{"formula": "Ni3(AsO4)2 (P21/c, xanthiosite)", "source": "lab-measured", "density [g/cm³]": 5.5}